NiSeO3(H2O)2 (amorphous, 298.15 K) by measurement -> formation enthalpy -1107.2 kJ/mol
FeCl2 (298 K) by measurement -> formation enthalpy -340.9 kJ/mol
SeCl4 (298 K) by measurement -> formation enthalpy -192.9 kJ/mol
AuCu (P4/mmm, L10) by measurement -> formation enthalpy -16.8 kJ/mol
PbO (yellow, 298 K) by measurement -> formation enthalpy -217.3 kJ/mol
Eu2O3 by measurement -> formation enthalpy -1658 kJ/mol
AuBr3 (298 K) by measurement -> formation enthalpy -54 kJ/mol
GaPO4 (trigonal) by measurement -> formation enthalpy -1413 kJ/mol
RbOH (298 K) by measurement -> formation enthalpy -413.7 kJ/mol
Ca3(BO3)2 (R-3c, 298 K) by measurement -> formation enthalpy -3429.1 kJ/mol
Fe(OH)2 (P-3m1, CdI2 type, 298 K) by measurement -> formation enthalpy -568 kJ/mol
Ti0.85O0.15 (α, 298 K) by measurement -> formation enthalpy -87.2 kJ/mol
CsSc(SO4)2 by measurement -> formation enthalpy -2592 kJ/mol
CoCl2 (298 K) by measurement -> formation enthalpy -317.1 kJ/mol
Co2P (Pnma, anti-PbCl2 type, from red phosphorus) by measurement -> formation enthalpy -179.9 kJ/mol
KClO4 (298 K) by measurement -> formation enthalpy -433.46 kJ/mol
NaN3 (298.15 K) by measurement -> formation enthalpy 21.7 kJ/mol
P2S3 (298 K) by measurement -> formation enthalpy -121.3 kJ/mol
BeH2 by measurement -> formation enthalpy -19.3 kJ/mol
Al(OH)3 (298 K) by measurement -> formation enthalpy -1285.4 kJ/mol
PdO (298 K) by measurement -> formation enthalpy -118.6 kJ/mol
ZnSeO3(H2O) (approximate, derived from dissolution enthalpy, 298 K) by measurement -> formation enthalpy -943.9 kJ/mol
BaAl2O4 (hexagonal, 298 K) by measurement -> formation enthalpy -2324.2 kJ/mol
Ag2Hg3GeSe6 (extrapolated from 152-182 C, 298 K) by measurement -> formation enthalpy -247.8 kJ/mol
LiBO2 (monoclinic, 298 K) by measurement -> formation enthalpy -1019.2 kJ/mol
CaTiSiO5 (titanite, 298 K) by measurement -> formation enthalpy -2603 kJ/mol
ZrH2 (298 K) by measurement -> formation enthalpy -169 kJ/mol
CsAl(SO4)2(H2O)12 (298 K) by measurement -> formation enthalpy -6064.7 kJ/mol
FeS (hexagonal, 298 K) by measurement -> formation enthalpy -100.4 kJ/mol
CaMg2 (γ, 298 K) by measurement -> formation enthalpy -40.2 kJ/mol
NaNO2 (Imm2, orthorhombic, 298 K) by measurement -> formation enthalpy -359 kJ/mol
Al2O3 (298 K) by measurement -> formation enthalpy -1668.8 kJ/mol